{"formula": "Gd3Fe5O12 (Ia-3d, garnet, measured on garnet-perovskite mixture)", "source": "experimental", "Curie temperature [K]": 570}
{"formula": "Fe80P13C7 (amorphous)", "source": "experimental", "Curie temperature [K]": 568}